In the laboratory, Ta2O5 (proposed superlattice cell) shows a unit cell of a = 6.2 Å.
According to lab measurements, ZrC (Fm-3m, NaCl type) has a unit cell of a = 4.699 Å.
In the laboratory, ErBa2Cu3O7 (nominal O7) shows a unit cell of c = 11.659 Å.
In the laboratory, AlNi3 (Pm-3m, AuCu3 I type (L1_2)) shows a unit cell of a = 3.572 Å.
In the laboratory, IrSbS (pyrite-type derivative, ordered, 298 K) shows a unit cell of a = 6.036 Å.
According to lab measurements, PuO2B8O11(OH)4 has a unit cell of a = 6.439 Å, b = 16.714 Å, c = 10.965 Å.
In the laboratory, Pb9(PO4)6 (apatite) shows a unit cell of a = 9.827 Å, c = 7.357 Å.
In the laboratory, SmNi9In2 (YNi9In2 type) shows a unit cell of a = 8.236 Å, c = 4.83 Å.
In the laboratory, Mg3Si2O5(OH)4 (antigorite, natural serpentinite sample, orthorhombic six-layer cell) shows a unit cell of c = 42.786 Å.
In the laboratory, Co2(NH3)10(O2)(HSO4)3(SO4) (293 K) shows a unit cell of a = 16.36 Å, b = 13.946 Å, c = 9.978 Å.
In the laboratory, Nb2N (β) shows a unit cell of a = 3.06 Å.
In the laboratory, Fe5HO8(H2O)4 (ferrihydrite, hexagonal) shows a unit cell of a = 5.08 Å, c = 9.4 Å.
According to lab measurements, Cu2.67Ba6Bi0.35Sn4S16 (cubic) has a unit cell of a = 14.566 Å.
According to lab measurements, NaBe4SbO7 (P63mc, swedenborgite) has a unit cell of a = 5.43 Å, c = 8.82 Å.
In the laboratory, LiFe0.565Mn0.435PO4 (triphylite-lithiophilite, olivine type, natural mineral, Fe:Mn ratio approximate) shows a unit cell of a = 6.05 Å, b = 10.395 Å, c = 4.721 Å.
In the laboratory, U8O19 (δ-U3O7, monoclinic) shows a unit cell of a = 5.378 Å, b = 5.559 Å, c = 5.378 Å.